Reported measurements

Experiments find that SiO2 (α-cristobalite, 298 K) has a formation enthalpy of -906.9 kJ/mol.